composition & method & linear thermal expansion coefficient [10⁻⁶/K] \\
\hline
TiC & experiment & 8.6 \\
TiO2 (along c, 299 to 1383 K) & experiment & 10.8 \\